Experimental results

compound & method & density [g/cm³] \\
\hline
NbN (Fm-3m, rock-salt (B1), theoretical density from lattice constant) & experiment & 8.48 \\
Ti3SiC2 (polycrystal, 298 K) & experiment & 4.5 \\
CaSiO3 (wollastonite, filler, printed as specific gravity) & experiment & 2.9 \\
MnSnF6 (R-3, LiSbF6 type) & experiment & 3.98 \\
ZnSO4(H2O)7 (293 to 298 K) & experiment & 1.96 \\
K (bcc) & experiment & 0.87 \\
PbWO4 (I41/a) & experiment & 8.23 \\
Co3(AsO4)2(H2O)8 (monoclinic, 288 K) & experiment & 3.178 \\
Pb (initial density of shock-wave samples) & experiment & 11.35 \\
Co(IO3)2(H2O)4 & experiment & 3.46 \\
CsAuO (I-4, tetragonal, KAgO type) & experiment & 7.21 \\
CaBr2 (Pnnm) & experiment & 3.354 \\